Laboratory data

| compound | unit cell, experimental |
|---|---|
| Ga2Te3 (α, sphalerite) | a = 5.886 Å |
| HoB4 (tetragonal MB4 type, 298 K) | a = 7.087 Å, c = 4.008 Å |
| TbOCl (P4/nmm, PbFCl type) | c = 6.645 Å |
| CuPb13Sb7S24 (orthorhombic, alternative axis setting, short axis c) | a = 11.29 Å, c = 4.12 Å |
| Ti2Cr0.88Ir3.12B3 (298 K) | a = 8.6 Å, b = 15 Å, c = 3.225 Å |
| Ba6Ni25S27 (Pm-3m, djerfisherite type) | a = 10.057 Å |
| BaBiO3 (distorted perovskite, primitive subcell, true cell may be larger) | a = 4.343 Å, b = 4.358 Å, c = 4.333 Å |
| TlB(CN)4 (tetragonal) | a = 7.066 Å, c = 14.679 Å |
| BN (F-43m, cubic, zinc blende, 298 K) | a = 3.616 Å |
| MoSi2 (tetragonal) | a = 3.203 Å, c = 7.855 Å |
| Nd2Ni5B4 (cell setting with beta 125.687 deg, 298 K) | c = 6.765 Å |
| Cs2PdF6 (powder, cubic) | a = 9 Å |
| Ag2CdSnS4 (orthorhombic) | a = 4.111 Å |
| BaCoO3 (P63/mmc, 2H-BaNiO3 type) | a = 5.652 Å, c = 4.763 Å |
| Na4Sn3F10 | a = 12.18 Å, b = 18.47 Å, c = 5.5 Å |
| Mn(ReO4)2 (P-3m1, trigonal) | a = 5.869 Å, c = 6.076 Å |